| composition | refractive index, experimental |
|---|---|
| Al2SiO5 (Pnma, at 589 nm, sillimanite, greatest principal value) | 1.673 |
| ZnSe (ceramic, at 3000 nm, hot-pressed) | 2.44 |
| LaF3 (film, at 600 nm, polycrystalline film, average index) | 1.594 |
| MnAl2(SO4)4(H2O)22 (at 589 nm, apjohnite, single listed index) | 1.482 |